According to lab measurements, Al (99.996+% pure, 100 K) has a thermal conductivity of 3 W/(cm K). According to lab measurements, Si (natural isotopic composition, 298 K) has a thermal conductivity of 1.4 W/(cm K). According to lab measurements, SiC (alpha, 1273 K) has a thermal conductivity of 0.213 W/(cm K). According to lab measurements, Au (298 K) has a thermal conductivity of 3 W/(cm K). In the laboratory, InP (220 K) shows a thermal conductivity of 1.08 W/(cm K). According to lab measurements, Ta (low temperature, purity-dependent, 4.2 K) has a thermal conductivity of 0.23 W/(cm K). In the laboratory, Ge (n-type, 300 K) shows a thermal conductivity of 0.55 W/(cm K). According to lab measurements, GaAs (F-43m, zincblende, 470 K) has a thermal conductivity of 0.28 W/(cm K). According to lab measurements, ZnFe2O4 (ceramic, sintered at 1300 C, 293 K) has a thermal conductivity of 0.0406 W/(cm K). In the laboratory, C (Fd-3m, diamond, type I, 100 K) shows a thermal conductivity of 30 W/(cm K). In the laboratory, KH2PO4 (tetragonal, along c, 301.4 K) shows a thermal conductivity of 0.0209 W/(cm K). In the laboratory, TiO2 (lattice part, approximate value, along c, 300 K) shows a thermal conductivity of 0.1 W/(cm K). According to lab measurements, SiC (substrate) has a thermal conductivity of 3.8 W/(cm K). In the laboratory, In0.47Ga0.53As (300 K) shows a thermal conductivity of 0.053 W/(cm K). In the laboratory, Al2O3 (specimen density and purity not shown, 873.2 K) shows a thermal conductivity of 0.0837 W/(cm K). According to lab measurements, Li (373.2 K) has a thermal conductivity of 0.818 W/(cm K).